Values from experiment

AlNi3 (α', 298 K) | measured | standard entropy 113.8 J/(mol K)
Ru (hexagonal, 298 K) | measured | standard entropy 29 J/(mol K)
Ti3O5 (298 K) | measured | standard entropy 127.15 J/(mol K)
Si (298 K) | measured | standard entropy 18.84 J/(mol K)
SrI2 (298.15 K) | measured | standard entropy 159.12 J/(mol K)
CuS (298 K) | measured | standard entropy 66 J/(mol K)
Li (cubic) | measured | standard entropy 29 J/(mol K)
CdCO3 (R-3c, 298 K) | measured | standard entropy 105.4 J/(mol K)
Li (298 K) | measured | standard entropy 29.08 J/(mol K)
V2O4 (lenoblite, 298 K) | measured | standard entropy 102.93 J/(mol K)
CrOCl (298 K) | measured | standard entropy 68.245 J/(mol K)
VCl3 (298 K) | measured | standard entropy 130.9 J/(mol K)
FeS2 (Pa-3, pyrite, 298 K) | measured | standard entropy 52.9 J/(mol K)
KBr (Fm-3m, B1, 298.15 K) | measured | standard entropy 95.94 J/(mol K)
Ca (298 K) | measured | standard entropy 41.63 J/(mol K)
InP (298 K) | measured | standard entropy 59.8 J/(mol K)
SnI2 (298 K) | measured | standard entropy 168 J/(mol K)
CaSiO3 (β, 298 K) | measured | standard entropy 82 J/(mol K)
USi3 (cubic, 298 K) | measured | standard entropy 106.3 J/(mol K)
CaTiSiO5 (sphene, 298 K) | measured | standard entropy 129.3 J/(mol K)
Rb2CO3 | measured | standard entropy 181.4 J/(mol K)
Ag2O (298 K) | measured | standard entropy 121.75 J/(mol K)
PbSeO3 (derived from measured solubility and reaction enthalpy, uncertainty 21, 298.15 K) | measured | standard entropy 166.1 J/(mol K)
Ag2O (298 K) | measured | standard entropy 121 J/(mol K)
BaCl2(H2O)2 | measured | standard entropy 202.92 J/(mol K)
Mg2Si (298 K) | measured | standard entropy 81.6 J/(mol K)
Zn2SiO4 (298 K) | measured | standard entropy 131.4 J/(mol K)
Na3AlF6 (monoclinic, 298.15 K) | measured | standard entropy 238 J/(mol K)
LiCl (Fm-3m, B1, 298.15 K) | measured | standard entropy 59.3 J/(mol K)
BaCrO4 (orthorhombic) | measured | standard entropy 156 J/(mol K)
ZnS (298 K) | measured | standard entropy 57.5 J/(mol K)
Nd (P63/mmc, dhcp, 298 K) | measured | standard entropy 71.5 J/(mol K)